Measured properties

compound, source, bond length [Å]
"ZnF2(Pb5(CrO4)3SiO4)2 (P-1, hemihedrite, Cr(2)-O(5), for Cr-O)", measured, 1.69
"Xe (fcc, for Xe-Xe)", measured, 4.35
"MnO(OH) (shortest in-plane distance, distorted octahedron, for Mn-O)", measured, 1.85
"MgSiO3 (perovskite, shortest of three Si-O distances, for Si-O)", measured, 1.783
"C60 (fcc fullerite, average of intramolecular bonds, for C-C)", measured, 1.44
"Li7Si2 (Pbam, for Li-Li)", measured, 2.492
"Pd (fcc, for Pd-Pd)", measured, 2.74
"YBa2Cu3O6.96 (Pmmm, powder, orthorhombic, Cu2-O3 in-plane bond, for Cu-O, 120 K)", measured, 1.957
"HfF4 (mean over coordination shell, for Hf-F)", measured, 2.094
"In2O3 (Ia-3, cubic bixbyite, middle of three unequal distances, In site with face-diagonal opposite corners unoccupied, for In-O)", measured, 2.19
"AgF (Fm-3m, NaCl type, for Ag-F)", measured, 2.46
"FeS2 (Pnnm, marcasite, two of the six metal-anion distances, for Fe-S)", measured, 2.25